Reported measurements

| composition | elastic constant C44 [GPa], lab-measured |
|---|---|
| MgO (Fm-3m, periclase, 293 K) | 158 |
| InAs (F-43m, zincblende, n-type, 298 K) | 40 |